Reported measurements

- FeRh (low-temperature phase, transforms to ferromagnetic near room temperature): magnetic order (measured) antiferromagnetic
- NiCl2(H2O)2 (ferromagnetic layers stacked antiparallel along c): magnetic order (measured) antiferromagnetic
- LaCoPO (weak itinerant): magnetic order (measured) ferromagnetic
- Nd0.031Sm0.469Sr0.5MnO3 (perovskite, charge-ordered, zero field): magnetic order (measured) antiferromagnetic
- GdBaCo2O5.5 (ferromagnetic ladders coupled antiferromagnetically): magnetic order (measured) antiferromagnetic
- Sm (0 K): magnetic order (measured) antiferromagnetic
- Cr0.75Fe0.25 (bcc, quenched from 1200 C solid solution): magnetic order (measured) ferromagnetic
- GaV4S8 (R3m): magnetic order (measured) ferromagnetic
- PrMn2Si2 (Mn sublattice, 1.8 K): magnetic order (measured) antiferromagnetic
- Fe0.5Rh0.5 (fcc, metastable, quenched): magnetic order (measured) antiferromagnetic
- MnAlF5 (Ama2): magnetic order (measured) antiferromagnetic
- GdCl3(H2O)6: magnetic order (measured) antiferromagnetic
- PrPt2 (Laves phase): magnetic order (measured) ferromagnetic
- MnTa3S6 (easy axis perpendicular to c): magnetic order (measured) ferromagnetic
- Nd0.6Pb0.4MnO3: magnetic order (measured) ferromagnetic
- MgFe2O4 (spinel, canted spins): magnetic order (measured) ferrimagnetic
- Y2Cu2O5: magnetic order (measured) antiferromagnetic
- Fe2O3 (R-3c, hematite, canted with weak ferromagnetism): magnetic order (measured) antiferromagnetic
- GdFe2Ge2: magnetic order (measured) antiferromagnetic
- PdF3 (ordered NiMnF6 type): magnetic order (measured) ferromagnetic
- FeMn (fcc, four noncollinear sublattices): magnetic order (measured) antiferromagnetic
- Tb (spiral antiferromagnetic at higher temperature): magnetic order (measured) ferromagnetic
- NpB4 (polycrystal): magnetic order (measured) antiferromagnetic
- Sc2FeRu1.2Ir3.8B2: magnetic order (measured) ferromagnetic